Experimental results

Q: What formation enthalpy has been measured for S (monoclinic, relative to rhombic sulfur, 298 K)?
A: 0.3 kJ/mol.

Q: What formation enthalpy has been measured for BaS (298 K)?
A: -460 kJ/mol.

Task: give the experimental result for S (β, 298.15 K).
Answer: formation enthalpy 0.293 kJ/mol

Task: give the experimental result for TeI4 (average from literature data).
Answer: formation enthalpy -41.1 kJ/mol

Task: give the experimental result for AgF2 (298.15 K).
Answer: formation enthalpy -354 kJ/mol

Task: give the experimental result for CsF (298 K).
Answer: formation enthalpy -555.1 kJ/mol

Q: What formation enthalpy has been measured for Zn3N2 (cubic)?
A: -23 kJ/mol.

Q: What formation enthalpy has been measured for Mo5Si3 (298 K)?
A: -309.62 kJ/mol.

Task: give the experimental result for VBr3 (298.15 K).
Answer: formation enthalpy -446 kJ/mol

Task: give the experimental result for PtO1.39 (298 K).
Answer: formation enthalpy -56.94 kJ/mol

Q: What formation enthalpy has been measured for Mg2CoH5?
A: -215 kJ/mol.

Task: give the experimental result for PbO (massicot, 298 K).
Answer: formation enthalpy -217.3 kJ/mol